Si (238 K) by measurement -> linear thermal expansion coefficient 2 10⁻⁶/K